Measured properties

| composition | Vickers hardness [kgf/mm²], measured |
|---|---|
| Mo0.9888Ir0.0112 (77 K) | 405 |
| TiC (graphite present) | 3100 |
| Si3N4 (ceramic, 4 mm ball) | 1272 |
| Sm (microhardness) | 78 |
| La (dhcp, 10 kg load) | 38 |
| Sr | 14 |
| Ti0.882Al0.118 (as-cast, single grain of hard orientation, nominal 7 wt% Al) | 308 |
| V3N (hexagonal) | 1900 |
| FeTiO3 (ilmenite, natural mineral, mean of reported values) | 629 |
| Pt0.941Cu0.059 (2 wt% solute, solution-treated and water-quenched) | 86 |
| Si | 1250 |
| Fe2O3 (hematite, 298 K) | 1050 |
| TiC (Fm-3m, NaCl type, load 2 kgf) | 2800 |
| C (film, diamond, low-pressure vapour-grown film) | 10000 |
| Au (polycrystal, annealed pure gold, approximate) | 25 |
| RhSb3 (Im-3, CoAs3 type) | 300 |
| AgCuS (stromeyerite, natural mineral, 100 g load) | 41 |
| Pt (film, aqueous acid electroplated, annealed at 800 C) | 70 |
| Cu2O (cuprite) | 199 |
| CoCrFeMnNi (film, fcc, laser-clad coating on 316 stainless steel) | 225.8 |
| Pb4FeSb6S14 (jamesonite, natural mineral, mean, granular allotriomorphic sections) | 99 |
| MnO2 (pyrolusite, natural mineral, average parallel to fibers) | 252 |
| Cr3Si (Pm-3n, A15, 298 K) | 1200 |
| Mg3Si4O10(OH)2 (talc) | 2.4 |